{"formula": "La1.8Sr0.2CuO4 (ceramic, K2NiF4 type, resistive midpoint, oxygen content not fixed)", "source": "measured", "superconducting temperature [K]": 35.9}
{"formula": "NaAlSi0.906Ge0.094 (P4/nmm, anti-PbFCl type)", "source": "measured", "superconducting temperature [K]": 6.8}
{"formula": "Tl2Ba2Ca2Cu3O10 (Tl-2223, self-flux grown, nominal oxygen content)", "source": "measured", "superconducting temperature [K]": 114}
{"formula": "Tl2CaBa2Cu2O8 (2122, nominal composition, highest of varying samples, few intergrowths)", "source": "measured", "superconducting temperature [K]": 108}
{"formula": "Tl1.80Ba1.95La0.05CuO5.54 (polycrystal, as quenched)", "source": "measured", "superconducting temperature [K]": 67}
{"formula": "PrOs4Sb12 (skutterudite)", "source": "measured", "superconducting temperature [K]": 1.7}
{"formula": "Zr70Be30 (amorphous, liquid-quenched metallic glass)", "source": "measured", "superconducting temperature [K]": 2.8}
{"formula": "C8KHg (stage 2 graphite intercalation compound)", "source": "measured", "superconducting temperature [K]": 1.93}
{"formula": "C8KH0.19 (HOPG-derived, inhomogeneous hydrogen concentration)", "source": "measured", "superconducting temperature [K]": 0.195}
{"formula": "Ga (film, thin film formed below about 10 K)", "source": "measured", "superconducting temperature [K]": 8.4}
{"formula": "KOs2O6 (defect pyrochlore)", "source": "measured", "superconducting temperature [K]": 10}
{"formula": "PtTh (orthorhombic)", "source": "measured", "superconducting temperature [K]": 0.44}